Measurements on BaTiO3 (ceramic, pure, grain size about 15 um, sintered at 1316 C, 298 K) yield a static permittivity of 1750. Measurements on Pb(Zn0.3067Nb0.6133Ti0.08)O3 (poled along [001], along [001], 298 K) yield a static permittivity of 7000. By experiment, one obtains for Al2O3 (ceramic, 99.5% purity, at 10 MHz, 298 K) a static permittivity of 9.6. Measurements on Ca2B6O11(H2O)5 (at 1 kHz, along x3, 293 K) yield a static permittivity of 25.